formula	ferroelectric Curie temperature (measured) [°C]
Ba0.9Sr0.1TiO3	89
Li0.0582Na0.4559K0.4559Ba0.03Nb0.97Ti0.03O3 (ceramic, perovskite)	370
Pb0.78Bi0.22Sc0.22Ti0.68Mn0.0333Nb0.0667O3 (ceramic, tetragonal perovskite)	420
(BiScO3)0.36(PbTiO3)0.64 (ceramic, morphotropic phase boundary composition)	450
Sr2Nb2O7 (layered perovskite)	1340
Sr2(Nb0.5Ta0.5)2O7 (ceramic)	820
PbNb2O6 (tungsten bronze type)	570
K3Li2Nb5O15 (tungsten bronze)	430
Pb0.965La0.025Ti0.965Mn0.01O2.9525 (ceramic, tetragonal perovskite)	470
Fe3B7O13Cl (boracite)	330
Ba0.4Na0.2NbO3 (mm2)	560
Ba0.85Ca0.15Ti0.9Zr0.1O3 (tetragonal, with 0.06 wt% Pr2O3 added)	80
Bi0.7035Ba0.33Fe0.6499Ga0.0201Ti0.33O3 (ceramic, nominal composition with excess Bi)	454
LiNbO3 (depends on Li2O content)	1165
(K0.48Na0.52)0.96Li0.04Nb0.85Ta0.15O3 (ceramic, perovskite)	354
Na0.485K0.485Li0.03Nb0.8Ta0.2O3 (ceramic)	310